Values from experiment

Researchers measured YbCl3 and found that its formation enthalpy is -224 kcal/mol.
When RbF is measured, the formation enthalpy is -131 kcal/mol.
Researchers measured TiCl3 (R-3, BiI3 type, 298 K) and found that its formation enthalpy is -172 kcal/mol.
Researchers measured V3Si (298 K) and found that its formation enthalpy is -36 kcal/mol.
When KCNS (thiocyanate, 298 K) is measured, the formation enthalpy is -49 kcal/mol.
When Na2O2 (298 K) is measured, the formation enthalpy is -119 kcal/mol.